Experimental results

Task: give the experimental result for W5Si3 (silicide layer, Si films on W ribbons, for Si, 1273 to 1973 K).
Answer: activation energy of diffusion 340 kJ/mol

Task: give the experimental result for Ag (fcc, high-temperature part of curved Arrhenius plot, for Ag, 594 to 994 K).
Answer: activation energy of diffusion 218 kJ/mol